## Mg7F2(SiO4)3 (at 589 nm, humite, single value for anisotropic crystal)
Measured results
refractive index: 1.649

## TeO2
Measured results
refractive index: 2.37

## PbZr0.52Ti0.48O3 (film, 0.5 wt% Nb2O5 added, thickness above 0.35 um, 298 K)
Measured results
refractive index: 2.5

## CaMnSiO4 (at 589 nm, glaucochroite, greatest principal value)
Measured results
refractive index: 1.736

## LiI (extrapolated to infinite wavelength)
Measured results
refractive index: 1.906

## BN (at 540-3540 GHz, along c)
Measured results
refractive index: 2.05

## Al2(SO4)3(H2O)18 (at 589 nm, alunogenite, least principal value)
Measured results
refractive index: 1.467

## YAl3(BO3)4 (at 1062 nm, Nd-doped, in the basal plane)
Measured results
refractive index: 1.7553